formula	hyperfine field (measured) [kOe]
Co2TiSn (Co site, low temperature, for Co)	22
Fe3(PO4)2(H2O)8 (Fe site 1, for Fe, 5 K)	268
Gd2Fe17H5 (for Gd, 4.2 K)	170
(NH4)2FeCl5(H2O) (smaller of two fitted fields, for Fe, 4.2 K)	418
Fe79.5Pt0.5B20 (amorphous, most probable field, low temperature (80 K or below), for Fe)	290
Fe0.958C0.042 (martensite, Fe nearest neighbour to octahedral C, for Fe, 298 K)	265
FeNi3 (ordered, doped with 1.9 at.% Sn; Fe site with no Sn nearest neighbours, for Fe, 77 K)	282
YFe2 (for Fe)	163